Values from experiment

Researchers measured Mg1.8Fe0.2SiO4 (olivine, isothermal, 298 K) and found that its elastic constant C11 is 320.6 GPa. Researchers measured Ag (298 K) and found that its elastic constant C11 is 120 GPa. Researchers measured Cu0.9842Ga0.0158 (298 K) and found that its elastic constant C11 is 165 GPa. When CdTe (F-43m, zincblende, 77 K) is measured, the elastic constant C11 is 55.7 GPa. When Y3Al5O12 (cubic, 298 K) is measured, the elastic constant C11 is 328.1 GPa. When K (295 K) is measured, the elastic constant C11 is 3.72 GPa. Researchers measured CuZn (β-brass) and found that its elastic constant C11 is 129.1 GPa. When BaB2O4 (β (trigonal), 298 K) is measured, the elastic constant C11 is 123.8 GPa. When PbTiO3 (tetragonal) is measured, the elastic constant C11 is 237 GPa. When RbCl (210 K) is measured, the elastic constant C11 is 39.33 GPa. When H2O (ice, hexagonal, 270 K) is measured, the elastic constant C11 is 13.7 GPa. When NaCl (Fm-3m, rock-salt, 298 K) is measured, the elastic constant C11 is 49 GPa. Researchers measured Al2SiO5 (andalusite) and found that its elastic constant C11 is 233.4 GPa. When ZnO (hexagonal, class 6mm) is measured, the elastic constant C11 is 210 GPa. Researchers measured Pd (140 K) and found that its elastic constant C11 is 229.6 GPa. When Co (hexagonal, 293 K) is measured, the elastic constant C11 is 307 GPa.